Measurements on ZnS (zincblende, direct, T up to about 10 K, 10 K) yield a band gap of 3.78 eV.

By experiment, one obtains for Ga0.5In0.5P (film, direct, lattice-matched to GaAs) a band gap of 1.9 eV.

By experiment, one obtains for CdTe (lightly doped, 300 K) a band gap of 1.5 eV.

By experiment, one obtains for NiO a band gap of 4.2 eV.

Measurements on Sn17Zn7P22I8 (298 K) yield a band gap of 0.25 eV.

Measurements on CaCl2 (XPS and quantum yield) yield a band gap of 10.5 eV.

Measurements on Cs2PdBr6 (vacancy-ordered perovskite, direct) yield a band gap of 1.6 eV.

Measurements on GaSe (indirect, 298 K) yield a band gap of 1.95 eV.

Measurements on ZnTe (F-43m, zinc-blende, direct, optical absorption, 298 K) yield a band gap of 2.27 eV.

By experiment, one obtains for Ag8GeS6 (α'', photoconductivity red edge, 293 K) a band gap of 1.39 eV.

Measurements on Cs2O (approximate) yield a band gap of 2.0 eV.

Measurements on InSb (n-type, rounded value) yield a band gap of 0.2 eV.

Measurements on HgS (red) yield a band gap of 2.0 eV.

Measurements on Ga2Se3 (F-43m, sphalerite, conductivity and Hall vs temperature) yield a band gap of 1.98 eV.

By experiment, one obtains for TlInSe2 (indirect, 300 K) a band gap of 1.22 eV.

Measurements on SiC (6H, indirect) yield a band gap of 3.02 eV.

By experiment, one obtains for SiC (P63mc, 4H, indirect, exciton energy gap, optical transmission, 77 K) a band gap of 3.26 eV.

By experiment, one obtains for LiCl (approximate) a band gap of 9.5 eV.

By experiment, one obtains for MgYb2S4 (cubic) a band gap of 2.5 eV.

By experiment, one obtains for ZnSnSb2 a band gap of 0.3 eV.

Measurements on KBi3S5 (approximate value) yield a band gap of 1.26 eV.

By experiment, one obtains for CuGaSe2 a band gap of 1.6 eV.

Measurements on BaSn2S5 (orthorhombic, approximate value) yield a band gap of 2.35 eV.

Measurements on AlN (P63mc, ceramic, wurtzite) yield a band gap of 6.5 eV.

Measurements on PbBr2 (from exciton spectrum) yield a band gap of 4.23 eV.

Measurements on ZnS (direct, bulk) yield a band gap of 3.65 eV.

Measurements on Ga2O3 (C2/m, β, indirect, optical absorption) yield a band gap of 4.43 eV.

By experiment, one obtains for HgI2 (298 K) a band gap of 2.15 eV.

Measurements on In0.31Ga0.69As0.25P0.75 (polycrystal, 1e+17 carriers per cm³, direct, n-type Te-doped, cathodoluminescence, 300 K) yield a band gap of 1.81 eV.

By experiment, one obtains for YFeO3 a band gap of 2.6 eV.

By experiment, one obtains for GaAs (zincblende) a band gap of 1.42 eV.

By experiment, one obtains for HgS (α, direct) a band gap of 2.1 eV.